compound & method & hole mobility [cm²/(V s)] \\
\hline
GaAs (1e+18 carriers per cm³, p-type, approximate, 298 K) & experiment & 150 \\
C6.6FeCl3 (average carrier mobility, acceptor graphite intercalation compound, in the basal plane, 300 K) & experiment & 920 \\
PbSe (Fm-3m, NaCl type, 300 K) & experiment & 600 \\
ZnO (film, 5.9e+18 carriers per cm³, B-N co-doped p-type, spray pyrolysis film, Hall) & experiment & 13 \\
HgTe (F-43m, zincblende) & experiment & 320 \\
SnSe & experiment & 90 \\
Al0.48In0.52As (weak doping limit, 300 K) & experiment & 100 \\
C (diamond, low field) & experiment & 1800 \\